Reported measurements

formula & method & unit cell \\
\hline
NiSb (P63/mmc, NiAs type) & experiment & c = 5.13 Å \\
MnS (Fm-3m, halite type) & experiment & a = 5.214 Å \\
MgO (Fm-3m, powder, periclase, from sulfate calcined at 1200-1500 C, 30 nm crystallites) & experiment & a = 4.211 Å \\
CdBi4S7 (pavonite homologue N=2) & experiment & a = 13.11 Å, b = 4 Å, c = 11.77 Å \\
AgSbS2 (miargyrite) & experiment & a = 12.86 Å, b = 4.411 Å, c = 13.22 Å \\
NpF6 (orthorhombic Pnma) & experiment & a = 9.91 Å, b = 8.97 Å, c = 5.21 Å \\
TlHgAsS3 (christite) & experiment & a = 6.113 Å, b = 16.188 Å, c = 6.111 Å \\
PdPb (monoclinic, composition possibly slightly richer in Pb than 50 at.%) & experiment & a = 7.09 Å, b = 8.44 Å, c = 5.57 Å \\
Zn0.5Ge0.5CuMnO4 (Fd-3m, spinel) & experiment & a = 8.308 Å \\
Cu0.35Zn0.65 (I-43m, Cu5Zn8, D8_2) & experiment & a = 8.854 Å \\
As2S3 (orpiment, mP20) & experiment & a = 4.25 Å, b = 9.59 Å, c = 12.22 Å \\
Mg3Si2O5(OH)4 (antigorite) & experiment & a = 5.3 Å, b = 9.2 Å \\
Ti (P63/mmc, α, hexagonal close-packed, 298 K) & experiment & a = 2.95 Å \\
SmS (Fm-3m, powder, NaCl type, 301 K) & experiment & a = 5.962 Å \\
GaN (P63mc, 3e+19 carriers per cm³, wurtzite, n-type, O-doped bulk crystal, along c, 298 K) & experiment & c = 5.186 Å \\
CeSmPbSi2S8 (trigonal) & experiment & a = 8.937 Å, c = 26.509 Å \\
CaSiO3 (parawollastonite, monoclinic) & experiment & a = 15.417 Å, b = 7.321 Å, c = 7.066 Å \\
NH4H2AsO4 (tetragonal, paraelectric) & experiment & a = 7.694 Å, c = 7.718 Å \\
(K0.77Na0.16Ba0.05)Mg3(Al1.05Si2.95)O10(OH)0.7F1.3 (phlogopite 1M) & experiment & a = 5.308 Å, b = 9.19 Å, c = 10.155 Å \\
PdH0.607 (β, β-phase at minimal H content, 297 K) & experiment & a = 4.025 Å \\
BaTiO3 (R3m, rhombohedral, hexagonal axes) & experiment & a = 5.656 Å, c = 6.951 Å \\
Cu4NiGe2S7 (monoclinic) & experiment & a = 11.703 Å, b = 5.333 Å, c = 8.311 Å \\
Mn1.2Co1.8O4 (cubic spinel) & experiment & a = 8.316 Å \\
K2CuF4 (I-4c2, powder, distorted K2NiF4 type) & experiment & a = 5.854 Å, c = 25.42 Å \\